Values from experiment

CsCl | lab-measured | Schottky defect formation energy 42.9 kcal/mol
PbBr2 | lab-measured | Schottky defect formation energy 32 kcal/mol